SmFe₄P₁₂ is a metallic conductor, and has no band gap. Eg(Fe₂TiO₅) = 2.2 eV.